Experimental results

In the laboratory, Mg(OH)2 (P-3m1, brucite) shows a density of 2.38 g/cm³. According to lab measurements, MgSO4(H2O)4 (P21/c, leonhardtite, 298 K) has a density of 2.0071 g/cm³. In the laboratory, B12P (rhombohedral) shows a density of 2.48 g/cm³. In the laboratory, TiO (Fm-3m, NaCl type) shows a density of 4.93 g/cm³. In the laboratory, SiO2 (C2/c, coesite, 298 K) shows a density of 2.911 g/cm³. In the laboratory, PuO2 shows a density of 11 g/cm³. According to lab measurements, V3Ga (Pm-3n, A15 (Cr3Si type)) has a density of 6.6 g/cm³. In the laboratory, KPb2Nb5O15 (orthorhombic, X-ray density) shows a density of 6.14 g/cm³. According to lab measurements, Pb4Ag6Sb6S16 (diaphorite) has a density of 6.026 g/cm³. In the laboratory, CaCl2(H2O)6 (P321) shows a density of 1.712 g/cm³. According to lab measurements, Pb2P2Se6 (monoclinic) has a density of 6.13 g/cm³. According to lab measurements, Mg2SiO4 (Pnma, forsterite) has a density of 3.275 g/cm³. According to lab measurements, PbS (300 K) has a density of 7.5 g/cm³. In the laboratory, KCl (cubic, 298 K) shows a density of 1.988 g/cm³. In the laboratory, Ag2Te (P21/c, hessite (Ag2Te III, monoclinic), 298 K) shows a density of 8.405 g/cm³. According to lab measurements, Mg3(PO4)2 (P21/c, monoclinic) has a density of 2.74 g/cm³.